Task: give the experimental result for BaTiO3 (at 630 nm, 4mm, r51, clamped).
Answer: Pockels coefficient 820 pm/V

Q: What Pockels coefficient has been measured for ZnTe (F-43m, zincblende, r41)?
A: 3.9 pm/V.

Task: give the experimental result for CdS (r13 = r23).
Answer: Pockels coefficient 1.1 pm/V

Q: What Pockels coefficient has been measured for BaTiO3 (P4mm, tetragonal, r13, approximate; literature values vary widely)?
A: 8 pm/V.

Q: What Pockels coefficient has been measured for GaAs (r41, derived from Raman data)?
A: 1.5 pm/V.

Task: give the experimental result for HgS (at 633 nm, r11, unclamped).
Answer: Pockels coefficient 3.1 pm/V

Q: What Pockels coefficient has been measured for CdTe (at 1000 nm, r41, unclamped)?
A: 4.5 pm/V.

Task: give the experimental result for ZnS (zincblende, r41, unclamped, 546-633 nm).
Answer: Pockels coefficient 2.1 pm/V

Q: What Pockels coefficient has been measured for RbH2AsO4 (tetragonal, point group -42m, r63, unclamped)?
A: 13 pm/V.

Q: What Pockels coefficient has been measured for InP (F-43m, at 1208 nm, zincblende, r41)?
A: 1.54 pm/V.

Task: give the experimental result for KH2PO4 (paraelectric, point group -42m, r63, unclamped).
Answer: Pockels coefficient -10.5 pm/V

Q: What Pockels coefficient has been measured for KH2AsO4 (tetragonal, point group -42m, r63, unclamped)?
A: 10.9 pm/V.

Q: What Pockels coefficient has been measured for Ca2Nb2O7 (at 632.8 nm, r32, clamped, at 60 MHz, 298 K)?
A: 6.4 pm/V.

Task: give the experimental result for CdS (r33, unclamped).
Answer: Pockels coefficient 2.4 pm/V

Q: What Pockels coefficient has been measured for CdS (wurtzite, r42, unclamped, 546-633 nm)?
A: 3.7 pm/V.

Task: give the experimental result for LiNbO3 (r51 = r42).
Answer: Pockels coefficient 28 pm/V